Measurements on (NH4)2Mg(CrO4)2(H2O)6 (at 589 nm, monoclinic, least principal value) yield a refractive index of 1.6363.
Measurements on Na (at 632.8 nm) yield a refractive index of 0.05.
Measurements on Ca3(AsO4)2(H2O)9 (at 589 nm, machatschkiite, along c) yield a refractive index of 1.585.
Measurements on Al2O3 (at 4000 nm, sapphire, along c, 295 K) yield a refractive index of 1.668.
By experiment, one obtains for NaI (Tl-activated) a refractive index of 1.775.
By experiment, one obtains for SiO2 (amorphous, at 633 nm, quartz glass) a refractive index of 1.457.
By experiment, one obtains for Al2O3 (at 690 nm, ruby, Cr-doped, along c) a refractive index of 1.7555.
By experiment, one obtains for Ag (film, at 633 nm) a refractive index of 0.056.
Measurements on Si3N4 (amorphous, film, at 632.8 nm, PECVD film, hydrogen-containing) yield a refractive index of 2.
By experiment, one obtains for GaP (at 550 nm) a refractive index of 3.4.
Measurements on PbZnSiO4 (Pnma, at 589 nm, larsenite, least principal value) yield a refractive index of 1.92.
By experiment, one obtains for Cs2Cd(SO4)2(H2O)6 (at 434 nm, monoclinic, greatest principal value) a refractive index of 1.5172.
Measurements on Ca3V10O28(H2O)17 (C2, at 589 nm, pascoite, middle principal value) yield a refractive index of 1.815.
By experiment, one obtains for Zn(OH)2 (at 589 nm, middle principal value) a refractive index of 1.5777.
By experiment, one obtains for Zn (at 1060 nm, 298 K) a refractive index of 2.88.
By experiment, one obtains for Ca2Mg2Fe4Al4Si2O20 (at 589 nm, dorrite, natural sample, Mg-poor and Fe-rich versus ideal, least principal value) a refractive index of 1.82.